Experimental results

## GdCo0.4Si1.6 (P6/mmm, AlB2 type)
Measured results
Curie-Weiss temperature: 0 K

## NdS1.40 (1e+21 carriers per cm³)
Measured results
Curie-Weiss temperature: 20 K

## CoS2 (fit above 155 K)
Measured results
Curie-Weiss temperature: 155 K

## YbFe6Ge6
Measured results
Curie-Weiss temperature: 103 K